composition, source, elastic constant C15 [GPa]
"MgSiO3 (R-3, ilmenite structure, 298 K)", measured, 24